Reported measurements

formula	superconducting temperature (experimental) [K]
TlBa2Ca2Cu3O9 (1223, onset of resistivity drop)	120
Tl2Ba2CuO6 (ceramic, oxygen-deficient, annealed 810 K in Ar, furnace cooled)	65
YMo6Se8 (upper end of transition, lower end 6.06 K)	6.38
Ca0.93Nd0.07Fe2As2 (onset of lower of two transitions)	12
Tl2Ba2Ca0.8Y0.2Cu1.96Co0.04O8 (ceramic, Tl-2212, nominal cations)	68
V3Si (zero-disorder value)	17.5
ZrNi2Ga (Fm-3m, Heusler, zero-field-cooled, 2.5 mT)	2.8
Mo0.219Re0.192Ru0.201Rh0.196Pt0.191 (P63/mmc, hcp)	0.82
YBa2Cu3O7 (ceramic, oxygen content 7-delta)	92
YBa2Cu3O6.88 (powder, orthorhombic Y123)	90.5
(Cu0.5C0.5)Ba2Ca2Cu3O8.5 (as prepared, overdoped, oxygen content 8.5+delta)	67
RhMo	1.75
Nb0.511Zr0.451Mo0.038 (Im-3m, polycrystal, bcc β solid solution, quenched)	9.9
K2Cr3As3 (P-6m2)	6.1
InTe (Fm-3m, B1)	2.2
Ta5Mo35W5Re35Ru20 (P42/mnm, σ)	6.29
DyMo6S8	2.1
YBa0.6Sr1.4Cu3O7 (orthorhombic Y123 type, oxygen content 7-x)	79
YBa2Cu2.98Ni0.02O6.95 (ceramic, as-synthesized, slow cooled in O2)	87.5
YBa2Cu2.95Ni0.05O6.93 (ceramic, annealed 800 C in N2, then reoxygenated)	80
Al (film, vapor-quenched onto substrate below 10 K)	2.5
CaOs4P12 (filled skutterudite)	2.5
Nb3Ge (amorphous, amorphous or highly disordered)	3.6
W	0.0154